Values from experiment

Nd2(SO4)3 (for Nd) was studied experimentally, and its effective paramagnetic moment equals 3.7 μB.
Sm3Ni7B2 (P6/mmm, for Sm) was studied experimentally, and its effective paramagnetic moment equals 0.79 μB.
Cu57Zr43 (amorphous, dilute Mn impurity in the host alloy, approximate, for Mn) was studied experimentally, and its effective paramagnetic moment equals 1.6 μB.
As measured, MnO2 (P42/mnm, β, for Mn) is found to have an effective paramagnetic moment of 5.5 μB.
V5O9 (low-temperature phase, between 30 and 135 K, for V) was studied experimentally, and its effective paramagnetic moment equals 0.67 μB.
CePtSi2 (one approximate value quoted for all Ni fractions up to 0.4, for Ce) was studied experimentally, and its effective paramagnetic moment equals 2.5 μB.
As measured, PrCo2B2 (for Pr) is found to have an effective paramagnetic moment of 3.6 μB.
U0.4Y0.6Ga2 (P6/mmm, AlB2 type, for U) was studied experimentally, and its effective paramagnetic moment equals 2.8 μB.
CePtSi (I41md, LaPtSi type, for Ce) was studied experimentally, and its effective paramagnetic moment equals 2.6 μB.
PrNi2Sn2 (for Pr) was studied experimentally, and its effective paramagnetic moment equals 3.6 μB.
As measured, GdNi2B2C (for Gd) is found to have an effective paramagnetic moment of 8.1 μB.
As measured, FeSi (above 443 K, for Fe) is found to have an effective paramagnetic moment of 2.5 μB.
Sm2(SO4)3(H2O)8 (from susceptibility at T, not Curie-Weiss fit, for Sm, 170 K) was studied experimentally, and its effective paramagnetic moment equals 1.3 μB.
K4Mn(CN)6 (for Mn) was studied experimentally, and its effective paramagnetic moment equals 2 μB.
CeAuIn (Fe2P type, for Ce) was studied experimentally, and its effective paramagnetic moment equals 2.1 μB.
As measured, K3W2Cl9 (from susceptibility, for W) is found to have an effective paramagnetic moment of 0.4 μB.
As measured, UOSe (P4/nmm, for U) is found to have an effective paramagnetic moment of 2.5 μB.
Cu0.4Mg0.6Al2O4 (Fd-3m, spinel, quenched from 1173 K, for Cu) was studied experimentally, and its effective paramagnetic moment equals 2.4 μB.
As measured, Cr2(SO4)2(OH)2(H2O)5 (for Cr, 64 to 290 K) is found to have an effective paramagnetic moment of 3.7 μB.
As measured, EuCl2 (n_eff from susceptibility at 300 K, for Eu, 300 K) is found to have an effective paramagnetic moment of 7.9 μB.
Ce2Tl (fit above about 73 K, for Ce) was studied experimentally, and its effective paramagnetic moment equals 2.6 μB.
Gd (for Gd) was studied experimentally, and its effective paramagnetic moment equals 8 μB.
As measured, LaMn0.03Ni0.97O3 (average per Mn or Ni atom, fit without temperature-independent susceptibility) is found to have an effective paramagnetic moment of 1.9 μB.
As measured, Cr2S5 (for Cr, 100 to 390 K) is found to have an effective paramagnetic moment of 4.2 μB.
As measured, TbH2.01 (for Tb) is found to have an effective paramagnetic moment of 9.8 μB.
As measured, Li3NiMgBiO6 (polycrystal, for Ni) is found to have an effective paramagnetic moment of 2.8 μB.
GdIr4B4 (P42/n, NdCo4B4 type, for Gd) was studied experimentally, and its effective paramagnetic moment equals 8.1 μB.
As measured, DyCoSi3 (for Dy) is found to have an effective paramagnetic moment of 10 μB.
As measured, PuP (Fm-3m, NaCl type, for Pu) is found to have an effective paramagnetic moment of 1.1 μB.
CrSb (hexagonal, for Cr) was studied experimentally, and its effective paramagnetic moment equals 4.9 μB.
As measured, Sc (for Sc) is found to have an effective paramagnetic moment of 1.6 μB.
EuI2 (for Eu) was studied experimentally, and its effective paramagnetic moment equals 7.9 μB.